PbHfO3 (orthorhombic perovskite, to tetragonal phase II, approximate) | lab-measured | transition pressure 8 GPa
ZnTe (F-43m, powder, zincblende, to high-pressure phase I (hexagonal cell), on compression, quasihydrostatic, 298 K) | lab-measured | transition pressure 9.6 GPa
NH4F (I, to NH4F II, 323 K) | lab-measured | transition pressure 0.37 GPa
GaN (P63mc, wurtzite, to rock-salt structure) | lab-measured | transition pressure 52 GPa
HgBr2 (II, to III, 423 K) | lab-measured | transition pressure 2.5 GPa
NdVO4 (I41/amd, zircon, to monazite, approximate, irreversible) | lab-measured | transition pressure 5 GPa
NpBi (Fm-3m, NaCl type (B1), to body-centred tetragonal, approximate) | lab-measured | transition pressure 8.5 GPa
Tm (P63/mmc, hP4-La, to hR24-Pr type, 298 K) | lab-measured | transition pressure 61 GPa
Zn0.76Be0.24Se (semiconductor to metallic phase, increasing pressure) | lab-measured | transition pressure 24 GPa
In2O3 (bcc, to rhombohedral, onset from lattice constant change, bulk) | lab-measured | transition pressure 25 GPa
GaAs (298 K) | lab-measured | transition pressure 18 GPa
Mg3Al2Si3O12 (Ia-3d, pyrope, to perovskite, approximate, high temperature) | lab-measured | transition pressure 26 GPa
Bi (polymorphic transition with large volume change) | lab-measured | transition pressure 2.5 GPa
AgI (between modifications I and III, 378 K) | lab-measured | transition pressure 0.29 GPa
Zr (α (hcp), to ω (hexagonal), approximate, static compression) | lab-measured | transition pressure 2 GPa